Values from experiment

According to lab measurements, Ge (acceptor, doubly charged state, for Fe) has a defect level below the conduction band of 0.27 eV.